Laboratory data

| composition | thermal conductivity [W/(m K)], measured |
|---|---|
| CuCl (F-43m, sphalerite) | 0.84 |
| Al2O3 (ceramic, 99.5% alumina, 3.89 g/cm3, 673 K) | 11.7 |
| BaTiO3 (ceramic) | 2.5 |
| Pu (polycrystal, 80 K) | 2.9 |
| Si3N4 (ceramic, hot pressed, 1% porosity, 298 K) | 25 |
| BeO (ceramic, sample density 2.8 g/cm3, approximate, 373 K) | 210 |
| LiSrAlF6 (colquiriite, Cr3+ doped laser material, along a, 298 K) | 3 |
| AlN (P63mc, wurtzite, 300 K) | 280 |
| Au0.504Ag0.496 (approximate, alloy composition given in wt%, 373 K) | 89 |
| SrHfO3 (polycrystal, perovskite type, corrected to 100% density, 298 K) | 5.2 |
| Fe2VAl (Fm-3m, Heusler, 300 K) | 27 |
| Fe (73 K) | 100 |
| CoSb3 (skutterudite, approximate, undoped and unfilled) | 10 |
| Nb (Im-3m, bcc, 300 K) | 53.7 |
| V (Im-3m, bcc, 273 to 373 K) | 31.6 |
| Al (commercial purity, 298 K) | 221.9 |
| Ca2Mg5Si8O22(OH)2 (polycrystal, tremolite, 298 K) | 4.08 |
| CaF2 (Fm-3m, fluorite, 273 K) | 10 |
| Tc (hcp, 298 K) | 50.2 |
| PbSnTeSe (polycrystal, NaCl-type fcc, lattice part, approximate, mechanically alloyed and spark plasma sintered, 450 to 625 K) | 0.45 |
| Cu (273 to 373 K) | 381 |
| Al (polycrystal, 99.992% Al sheet, H111 temper, 373 K) | 239 |
| CaF2 (298 K) | 9.724 |
| Cd (polycrystal, 80 K) | 106 |